Reported measurements

Experiments find that Hg2SO4 (298 K) has a standard entropy of 201 J/(mol K). Experiment gives NaAl3Si3O10(OH)2 (paragonite, 298 K) a standard entropy of 272 J/(mol K). Experiments find that RbCl (Fm-3m, B1, 298.15 K) has a standard entropy of 96 J/(mol K). Experiment gives NiSO4(H2O)6 (green, 298 K) a standard entropy of 334 J/(mol K).